Another example is ZnSc2S4, with a bandgap of 2.1 eV.

ZnBaOS possesses a bandgap of 3.9 eV.